Experimental results

Experiments find that SiO2 (quartz, approximate) has a Young's modulus of 85 GPa.

Experiments find that BN (ceramic, along c, 973 K) has a Young's modulus of 3.52 GPa.

Experiments find that C (monolayer, graphene, approximate, in the basal plane) has a Young's modulus of 1000 GPa.

Experiment gives Cu0.706Zn0.294 (annealed, 298 K) a Young's modulus of 97 GPa.

Experiment gives Hf0.25Zr0.75NiSn0.99Sb0.01 (F-43m, polycrystal, half-Heusler, n-type, nanograined, hot-pressed) a Young's modulus of 186.5 GPa.

Experiments find that TiC has a Young's modulus of 427 GPa.

Experiments find that Ni (film, electrodeposited, as-deposited, near-surface value) has a Young's modulus of 230 GPa.

Experiment gives Re (293 K) a Young's modulus of 460 GPa.

Experiment gives Cu (polycrystal, hard-drawn wire) a Young's modulus of 117 GPa.

Experiment gives AlN (ceramic, dense, 298 K) a Young's modulus of 308 GPa.

Experiment gives Si ((111) face, bulk value for Si (111)) a Young's modulus of 169 GPa.

Experiments find that Ti3AlC2 (P63/mmc) has a Young's modulus of 297 GPa.